Laboratory data

As measured, La0.7Ca0.3MnO3 (perovskite, Mn-O2 bond, longer, for Mn-O) is found to have a bond length of 2 Å.

Cu3(CO3)2(OH)2 (azurite, M2 square pyramidal site, mean of four short bonds, for Cu-O) was studied experimentally, and its bond length equals 2 Å.

K2Mo8O16 (Mo(2)-O(4), regular clusters, for Mo-O) was studied experimentally, and its bond length equals 2.1 Å.

HgTeO3 (P-1, triclinic, mean within TeO3 pyramids, for Te-O) was studied experimentally, and its bond length equals 1.9 Å.

Al2O3 (R-3c, α, for Al-O) was studied experimentally, and its bond length equals 1.8 Å.

As measured, Y2C (trigonal, for Y-C) is found to have a bond length of 2.5 Å.

CeS (Fm-3m, NaCl type (B1), for Ce-S) was studied experimentally, and its bond length equals 2.9 Å.

HgCl2 (orthorhombic, for Hg-Cl) was studied experimentally, and its bond length equals 2.3 Å.

As measured, ZnO (P63mc, wurtzite, one longer bond, for Zn-O, along c) is found to have a bond length of 2 Å.

Ba2Ca(B3O6)2 (mean of bonds within B3O6 ring, for B-O) was studied experimentally, and its bond length equals 1.4 Å.

As measured, LiCrS2 (NiAs superstructure, cation-cation distance across shared octahedron face, for Li-Cr) is found to have a bond length of 3 Å.

Na2O (for Na-O) was studied experimentally, and its bond length equals 2.4 Å.

MgSiO3 (orthopyroxene, mean over M1 octahedral site, for Mg-O) was studied experimentally, and its bond length equals 2.1 Å.

As measured, KNH2 (Fm-3m, γ, for K-N) is found to have a bond length of 3 Å.

UO (Fm-3m, NaCl type (B1), for U-O) was studied experimentally, and its bond length equals 2.4 Å.

TaS3 (P21/m, monoclinic, Ta II-S(8), cap, for Ta-S) was studied experimentally, and its bond length equals 2.9 Å.